Values from experiment

composition & method & saturation moment per atom [μB] \\
\hline
ErRh4B4 (spontaneous moment, approximate, along a, 0.5 K) & experiment & 0.67 \\
Pr3Co11B4 (P6/mmm) & experiment & 0.6428 \\
Fe0.65Co0.35 (long-range ordered by prolonged annealing, 293 K) & experiment & 2.44 \\
Rh2FeSb (in 7 kOe, 77 K) & experiment & 0.7 \\
Fe16N2 (I4/mmm, powder, α″, 298 K) & experiment & 2.24 \\
GdNi1.85Fe0.15 (Fd-3m, MgCu2 type, at 6 T, 3 K) & experiment & 2.17 \\
PrCo4B (P6/mmm) & experiment & 0.728 \\
Fe3O4 (magnetite, 0 K) & experiment & 0.586 \\
Co2CrAl (film, Heusler, epitaxial film, low temperature) & experiment & 0.325 \\
Np2C3 (I-43d, Pu2C3 type) & experiment & 0.32 \\
Pr0.54Ho0.46Co2 (4.2 K) & experiment & 0.617 \\
Lu2Fe17 (P63/mmc, Th2Ni17 type, 4.2 K) & experiment & 1.83 \\
NiPtF6 (R-3, LiSbF6 type, 4.2 K) & experiment & 0.136 \\
PrCo4B (P6/mmm) & experiment & 0.917 \\
Mn2RuGa (F-43m, film, C1b, cubic film) & experiment & 0.1 \\
Er3Fe5O12 (Ia-3d, garnet, absolute saturation moment) & experiment & 0.578 \\
Co0.3Zn0.7Fe2O4 & experiment & 0.729 \\
Nd(Co0.45Fe0.55)9Si2 (I41/amd, polycrystal, BaCd11-derived tetragonal, 300 K) & experiment & 1.076 \\
Ni2MnIn (Fm-3m, L2_1) & experiment & 1.1 \\
ErFe10Mo2 (I4/mmm, ThMn12 type, 4.2 K) & experiment & 0.277 \\
Ni0.55Pt0.45 (extrapolated to 0 K) & experiment & 0.25 \\
Ni (Fm-3m, fcc) & experiment & 0.606 \\
Fe2O3 (γ, 0 K) & experiment & 0.48 \\
Fe (crystalline element) & experiment & 2.2 \\
Mg0.6Zn0.4Fe2O4 & experiment & 0.543 \\
DyFe2Ni2B (in 8 T, 4.2 K) & experiment & 0.667 \\
ErCo3B2 (in 0.3 T field, 4.2 K) & experiment & 0.8 \\
Y3Fe62B14 (Im-3m, crystalline, printed per Fe, 4 K) & experiment & 1.5 \\
HoNi4B (at 9 T) & experiment & 1.3 \\
Ba2Ni2Fe12O22 (Y-type hexaferrite, 0 K) & experiment & 0.166 \\
CuCr2Te3I (Fd-3m, spinel) & experiment & 0.586 \\
Co2TiAl (Fm-3m, L2_1 Heusler) & experiment & 0.185 \\